[lab-measured] Pd64Ni16P20 (amorphous): Young's modulus = 93.5 GPa
[lab-measured] Al (polycrystal, rolled, typical commercial metal): Young's modulus = 68.9 GPa
[lab-measured] Al (fcc): Young's modulus = 68.6 GPa
[lab-measured] Pd (isotropic mean value): Young's modulus = 121 GPa